Experimental results

Researchers measured NaF and found that its density is 2.726 g/cm³.
Researchers measured Ni0.920Zn0.080 (293 K) and found that its density is 8.94 g/cm³.
Researchers measured Na3NbO4 (powder, form A, monoclinic, X-ray density, Z = 8) and found that its density is 3.84 g/cm³.
When GaAs (from 300 K density and measured thermal expansion, 150 K) is measured, the density is 5.329 g/cm³.
When Be(NO3)2(H2O)3 is measured, the density is 1.557 g/cm³.
When Ca3AlSb3 (orthorhombic, calculated from X-ray cell) is measured, the density is 4.14 g/cm³.
Researchers measured Cu(NO3)2(H2O)6 (P-1) and found that its density is 2.074 g/cm³.
When HfBr4 (cubic, theoretical density from lattice) is measured, the density is 5.09 g/cm³.